Laboratory data

BrF (solid) was studied experimentally, and its melting point equals -33 °C.

Cs3AlF6 (congruent) was studied experimentally, and its melting point equals 808 °C.

InAs (under pressure) was studied experimentally, and its melting point equals 942 °C.

Mg2Ge was studied experimentally, and its melting point equals 1117 °C.

As measured, K (bcc) is found to have a melting point of 63.2 °C.

As measured, PSI3 is found to have a melting point of 48 °C.

Be2C (melts with decomposition) was studied experimentally, and its melting point equals 2150 °C.

Hg2SnS2Br2 (incongruent) was studied experimentally, and its melting point equals 292 °C.

As measured, Ag2Te is found to have a melting point of 959 °C.

Na3AsO4(H2O)12 was studied experimentally, and its melting point equals 86 °C.

As measured, PrTl3 (Pm-3m, AuCu3 type) is found to have a melting point of 1060 °C.

Ca was studied experimentally, and its melting point equals 842 °C.

As measured, Mo3Si (Pm-3n, A15, β-W type) is found to have a melting point of 2030 °C.

Al(NO3)3(H2O)9 was studied experimentally, and its melting point equals 73 °C.

Fe (chemically pure) was studied experimentally, and its melting point equals 1528 °C.

As measured, UB12 (congruent) is found to have a melting point of 2235 °C.

Ag0.930Pt0.070 was studied experimentally, and its melting point equals 1040 °C.

As measured, NiB (incongruent) is found to have a melting point of 1020 °C.

S was studied experimentally, and its melting point equals 119.6 °C.

TeF6 (triple point, 800 Torr) was studied experimentally, and its melting point equals -37.7 °C.

Cl2 (solid) was studied experimentally, and its melting point equals -101 °C.

As measured, MoCl5 is found to have a melting point of 194.4 °C.

As measured, SeOBr2 is found to have a melting point of 41 °C.

Ba3Sn0.87Bi2.13Se8 (orthorhombic) was studied experimentally, and its melting point equals 857 °C.